Laboratory data

composition & method & cohesive energy [eV per atom] \\
\hline
NaBr & experiment & 2.95 \\
Ni & experiment & 4.4 \\
GaP & experiment & 3.77 \\
Pt (sublimation energy) & experiment & 5.44 \\
Al (heat of sublimation) & experiment & 3.36 \\
PbO (yellow, 0 K) & experiment & 3.4134 \\
Kr (solid) & experiment & 0.116 \\
I (standard enthalpy of atomization at 298 K, 298 K) & experiment & 1.105 \\
Li (Im-3m, bcc) & experiment & 1.63 \\
Ti (0 K) & experiment & 4.855 \\
S & experiment & 2.85 \\
Ge (Fd-3m, diamond) & experiment & 3.7 \\
Sn & experiment & 3.11 \\